Laboratory data

Tl2O3 (Ia-3, avicennite) by measurement -> band gap 1.6 eV